{"formula": "Al", "source": "measured", "unit cell": "a = 4.04 Å"}